Measured properties

## Ta (bcc, 298 K)
Measured results
linear thermal expansion coefficient: 6.6 10⁻⁶/K

## C (graphite, 298 K)
Measured results
linear thermal expansion coefficient: 7.6 10⁻⁶/K